compound	core-level binding energy (measured) [eV]
GaP (3d, for Ga)	19.3
BeO (1s, referenced to C 1s at 285.0 eV, for O)	531.8
Ni (2p1/2, relative to Fermi level, for Ni)	870
SnO2 (3p3/2, for Sn)	716
AlF3 (β, F 1s, for F)	687.9
Mo (M3, for Mo)	393
Rb (N1, for Rb)	30
Nb (3p3/2, for Nb)	360
SiO2 (quartz, O 1s, untreated mineral surface, C 1s reference 284.6 eV, for O)	532.95
Li2Si2O5 (amorphous, Li 1s, higher-energy of two components, glass, for Li)	55.7
Cs (4s, for Cs)	231
Cu3AsS4 (Pmn21, enargite, Cu 2p1/2, natural mineral surface, for Cu)	952.4